Values from experiment

## MnCr2S3.5Se0.5 (Fd-3m, spinel)
Measured results
magnetic order: ferrimagnetic

## DyCuNiSi2
Measured results
magnetic order: antiferromagnetic

## MnAlF5 (Ama2)
Measured results
magnetic order: antiferromagnetic

## Mn2Ga (polycrystal, tetragonal D0_22, frustrated, ZFC-FC irreversibility)
Measured results
magnetic order: ferrimagnetic

## UNi2 (polycrystal, Laves phase)
Measured results
magnetic order: ferromagnetic

## GdCoAsO (polycrystal, zero-field ground state)
Measured results
magnetic order: antiferromagnetic

## PrMnSi2 (Cmcm, TbFeSi2 type, below 35 K)
Measured results
magnetic order: antiferromagnetic

## ErMnO3 (hexagonal)
Measured results
magnetic order: antiferromagnetic

## Mn (γ, face-centred tetragonal below Néel temperature)
Measured results
magnetic order: antiferromagnetic

## NiF2 (P42/mnm, tetragonal, canted, weak ferromagnetic moment)
Measured results
magnetic order: antiferromagnetic

## TbAs (1.6 K)
Measured results
magnetic order: antiferromagnetic

## Ho (moments canted from basal plane, helical above 19 K)
Measured results
magnetic order: ferromagnetic

## Pr3Pd20Ge6 (Pr 4a site, fields below 0.2 T, coexists with antiferroquadrupolar order)
Measured results
magnetic order: antiferromagnetic

## FeF3 (R-3c, canted, weak ferromagnetism)
Measured results
magnetic order: antiferromagnetic

## CuSe2O5
Measured results
magnetic order: antiferromagnetic

## CdCr2Se4 (film, spinel, n-type epilayer on GaAs or GaP)
Measured results
magnetic order: ferromagnetic

## U2Pd2Sn (tetragonal)
Measured results
magnetic order: antiferromagnetic

## FeGe (4.2 K)
Measured results
magnetic order: antiferromagnetic

## SmCu3Mn4O12 (Im-3, A-site-ordered perovskite)
Measured results
magnetic order: ferrimagnetic

## Tm2O2SO4 (orthorhombic)
Measured results
magnetic order: antiferromagnetic

## BiFeO3 (distorted perovskite)
Measured results
magnetic order: antiferromagnetic

## Sr2CuO3 (Immm)
Measured results
magnetic order: antiferromagnetic

## CoI2
Measured results
magnetic order: antiferromagnetic

## NiS (P63/mmc, NiAs type, low-temperature phase, below 260 K)
Measured results
magnetic order: antiferromagnetic

## LaVO3 (monoclinic perovskite, canted)
Measured results
magnetic order: antiferromagnetic

## CsMnF3
Measured results
magnetic order: antiferromagnetic

## Mn2VO4
Measured results
magnetic order: ferrimagnetic

## NpMn2 (polycrystal, Laves phase)
Measured results
magnetic order: ferromagnetic

## LaErO3 (Pnma)
Measured results
magnetic order: antiferromagnetic

## Mn3O4 (hausmannite)
Measured results
magnetic order: ferrimagnetic

## Fe0.5Ni0.5 (alloy, 50% each)
Measured results
magnetic order: ferromagnetic

## Co0.8Cr0.2 (P63/mmc, hcp)
Measured results
magnetic order: ferromagnetic